ThN (Fm-3m, polycrystal, rock-salt, chemical diffusion, for N, 2173 to 2673 K) | lab-measured | diffusion prefactor D0 250 cm²/s
Si (singly negative defect component, equilibrium, for P) | lab-measured | diffusion prefactor D0 4.44 cm²/s
Zr (α, for H, 723 to 973 K) | lab-measured | diffusion prefactor D0 0.00415 cm²/s
Pb (for Zn, 455 to 572 K) | lab-measured | diffusion prefactor D0 0.016 cm²/s
Co0.25Ni0.75 (intrinsic diffusion in concentration gradient, for Co, 1263 to 1423 K) | lab-measured | diffusion prefactor D0 0.433 cm²/s
CdTe (independent of Cd vapour pressure, for Fe, 900 to 1173 K) | lab-measured | diffusion prefactor D0 1.16e-05 cm²/s
GaAs (for S, 1023 to 1173 K) | lab-measured | diffusion prefactor D0 11 cm²/s
HgTe (fast component, for Sn, 473 to 573 K) | lab-measured | diffusion prefactor D0 0.0018 cm²/s
Si (for O, 773 to 1673 K) | lab-measured | diffusion prefactor D0 0.13 cm²/s
Ag (Fm-3m, fcc, for Ag) | lab-measured | diffusion prefactor D0 0.4 cm²/s
Si (positive-vacancy component, scales with p/ni, for Tl) | lab-measured | diffusion prefactor D0 351 cm²/s
ZnS (sulphur pressure 0.5 atm, for S, 973 to 1163 K) | lab-measured | diffusion prefactor D0 29000 cm²/s
Co0.6Ga0.4 (polycrystal, for Co) | lab-measured | diffusion prefactor D0 69 cm²/s
SiO2 (amorphous, film, for Na) | lab-measured | diffusion prefactor D0 0.05 cm²/s
Ag (infinite dilution, for Ru) | lab-measured | diffusion prefactor D0 180 cm²/s
Si (for B) | lab-measured | diffusion prefactor D0 14 cm²/s
Si0.6Ge0.4 (unstrained, for Ge) | lab-measured | diffusion prefactor D0 4.2 cm²/s
Ge (approximate value, for Sb) | lab-measured | diffusion prefactor D0 10 cm²/s
SiO2 (amorphous, hydrogen gas diffusion, for H, 1073 to 1323 K) | lab-measured | diffusion prefactor D0 0.00095 cm²/s
Mg (for In, along c, 747 to 906 K) | lab-measured | diffusion prefactor D0 1.75 cm²/s
Pb (Fm-3m, fcc, for Pb, 473 to 596 K) | lab-measured | diffusion prefactor D0 0.995 cm²/s
Si (for K, 800 to 1060 K) | lab-measured | diffusion prefactor D0 0.0011 cm²/s
Mo (intrinsic diffusion coefficient, for Nb) | lab-measured | diffusion prefactor D0 1000 cm²/s
Fe (for Sn, 1073 to 1183 K) | lab-measured | diffusion prefactor D0 2.4 cm²/s
Co0.0003Ni0.9997 (polycrystal, contains 0.1-0.2 Mg, for Ni, 1423 to 1663 K) | lab-measured | diffusion prefactor D0 1.39 cm²/s
Ni (polycrystal, for Fe, 1213 to 1373 K) | lab-measured | diffusion prefactor D0 0.8 cm²/s
Mo (bcc, for Mo) | lab-measured | diffusion prefactor D0 8 cm²/s
U (Im-3m, polycrystal, γ, for Ni, 1060 to 1312 K) | lab-measured | diffusion prefactor D0 0.000536 cm²/s
Ag (substitutional impurity, for Cu) | lab-measured | diffusion prefactor D0 1.2 cm²/s
Mg (for Mg) | lab-measured | diffusion prefactor D0 1.5 cm²/s
Ta (low hydrogen concentration, for D) | lab-measured | diffusion prefactor D0 0.00046 cm²/s
Fe (Im-3m, α, for C, 238 to 473 K) | lab-measured | diffusion prefactor D0 0.02 cm²/s